Reported measurements

By experiment, one obtains for ScIr1.1Sn3.6 (tetragonal, approximate composition) a unit cell of a = 13.574 Å, c = 9.566 Å. By experiment, one obtains for ZnCO3 (R-3c, calcite type (smithsonite), 299 K) a unit cell of a = 4.653 Å, c = 15.025 Å.